Measured properties

formula	band gap (measured) [eV]
CdSe (P63mc, wurtzite, direct, 0 K)	1.84
GaSb (direct, p-type, optical absorption edge, 80 K)	0.8
SiC (33R, indirect, exciton energy gap (exciton binding energy not added), 4 K)	3.01
CdSe (P63mc, wurtzite)	1.71
Ag2S (Im-3m, β, argentite, 500 K)	0.44
In0.48Ga0.52P (298 K)	1.9
CuInS2 (I-42d, chalcopyrite)	1.55
Se	1.86
ZnAs2	0.92
InAs (77 K)	0.42
UO2 (Fm-3m, fluorite)	2.0
ZnO (approximate, 298 K)	3.4
Ga0.94In0.06As0.13Sb0.87 (film, epitaxial layer lattice-matched to InAs, 7 K)	0.72
SiC (α (mainly 6H), 298 K)	2.86
Nd0.5Sr0.5MnO3 (charge-ordering gap, low temperature, approximate, vacuum tunnelling)	0.25
HgO (300 K)	2.15
Ga0.508In0.492P (film, direct, partially ordered, uncorrected PL peak energy, photoluminescence peak, 298 K)	1.81
Si (Fd-3m, diamond, 0 K)	1.17
GaInP2	1.8
In2Te3 (β, reported as indirect, photoemission)	0.92
Ga2O3 (C2/m, β)	4.7
ZnSe (F-43m, zincblende, direct)	2.63
SiC (F-43m, 3C, indirect)	2.42
H0.4Mn0.2Sn2.8S6 (hexagonal, approximate value)	1.0